{"formula": "NbAs2 (NbAs2 type, monoclinic)", "source": "lab-measured", "unit cell": "a = 9.357 Å, b = 3.382 Å, c = 7.792 Å"}
{"formula": "AgPbBiSe0.5Te2.5 (cubic)", "source": "lab-measured", "unit cell": "a = 6.247 Å"}
{"formula": "ZnS (10H)", "source": "lab-measured", "unit cell": "a = 3.824 Å, c = 31.2 Å"}
{"formula": "Fe22Zn78 (F-43m, Γ1)", "source": "lab-measured", "unit cell": "a = 17.963 Å"}
{"formula": "Na2NiZr(P2O7)2 (triclinic)", "source": "lab-measured", "unit cell": "a = 6.461 Å, b = 7.257 Å, c = 6.501 Å"}
{"formula": "HoMnO3 (orthorhombic, prepared at high pressure)", "source": "lab-measured", "unit cell": "c = 7.35 Å"}
{"formula": "Na3.88Cs2.12U2(SiS4)2(Si2S7) (monoclinic)", "source": "lab-measured", "unit cell": "a = 16.746 Å, b = 9.678 Å, c = 17.001 Å"}
{"formula": "InAs2S3Se", "source": "lab-measured", "unit cell": "a = 12.31 Å, b = 11.43 Å, c = 6.62 Å"}
{"formula": "LiSi10Al2ON15", "source": "lab-measured", "unit cell": "a = 7.83 Å"}
{"formula": "CsHg4Ga5Se12 (trigonal)", "source": "lab-measured", "unit cell": "a = 14.38 Å, c = 9.758 Å"}
{"formula": "LiNiO2 (H1 (rhombohedral layered))", "source": "lab-measured", "unit cell": "a = 2.878 Å, c = 14.19 Å"}
{"formula": "KNH2 (P4/nmm, tetragonal)", "source": "lab-measured", "unit cell": "a = 4.282 Å, c = 6.182 Å"}
{"formula": "NbN1.021 (Fm-3m, polycrystal, delta, B1 (rock-salt))", "source": "lab-measured", "unit cell": "a = 4.363 Å"}
{"formula": "Mn5Ga6 (B-centred orthorhombic (1/0, 2/1) approximant, Al60Mn11Ni4 type)", "source": "lab-measured", "unit cell": "a = 7.7 Å, b = 12.5 Å, c = 23.6 Å"}
{"formula": "Mg3Pr (Fm-3m, BiF3 type)", "source": "lab-measured", "unit cell": "a = 7.425 Å"}
{"formula": "Ti0.25Nb0.75C", "source": "lab-measured", "unit cell": "a = 4.42 Å"}
{"formula": "Co2TaAl (Fm-3m, L2_1)", "source": "lab-measured", "unit cell": "a = 5.93 Å"}
{"formula": "ZrFe2 (P63/mmc, C36)", "source": "lab-measured", "unit cell": "a = 4.988 Å, c = 16.32 Å"}
{"formula": "Th (fcc, 298 K)", "source": "lab-measured", "unit cell": "a = 5.086 Å"}
{"formula": "Cr5Si3B (P63/mcm, D8_8, approximate composition)", "source": "lab-measured", "unit cell": "a = 7.06 Å, c = 4.73 Å"}
{"formula": "BN (hexagonal)", "source": "lab-measured", "unit cell": "a = 2.502 Å, c = 6.617 Å"}
{"formula": "AgSbSe2 (LiFeO2 type)", "source": "lab-measured", "unit cell": "a = 5.786 Å"}
{"formula": "Bi2Se3 (R-3m, tetradymite, 298 K)", "source": "lab-measured", "unit cell": "a = 4.14 Å, c = 28.7 Å"}
{"formula": "AgIn5S8 (Fd-3m, spinel)", "source": "lab-measured", "unit cell": "a = 10.822 Å"}